Measured properties

| formula | magnetic order, measured |
|---|---|
| Gd0.333Sr0.667FeO3 (perovskite) | antiferromagnetic |
| CeIn3 (ordered moment along [110]) | antiferromagnetic |
| EuS (Fm-3m, rock salt, undoped, insulating) | ferromagnetic |
| YMnSi (P4/nmm, PbFCl type, sample synthesized at 1000 C) | ferromagnetic |